Nb0.054Ti0.946 (polycrystal, for Nb, 1223 to 1784 K) was studied experimentally, and its activation energy of diffusion equals 160 kJ/mol.
As measured, Fe (Im-3m, α, bcc, ferromagnetic range, for Ag) is found to have an activation energy of diffusion of 259 kJ/mol.
PrPO4 (P21/c, monazite, 3He, synthetic, for He) was studied experimentally, and its activation energy of diffusion equals 224 kJ/mol.
Pb (for Sn, 510 to 560 K) was studied experimentally, and its activation energy of diffusion equals 96 kJ/mol.
Ti (α, for P, in the basal plane, 973 to 1123 K) was studied experimentally, and its activation energy of diffusion equals 172 kJ/mol.
V0.01Zr0.99 (polycrystal, for V, 1166 to 1480 K) was studied experimentally, and its activation energy of diffusion equals 107 kJ/mol.
As measured, InP (for Cu, 900 to 1200 K) is found to have an activation energy of diffusion of 66 kJ/mol.
Sn (for Hg, along [001], 448 to 505 K) was studied experimentally, and its activation energy of diffusion equals 106 kJ/mol.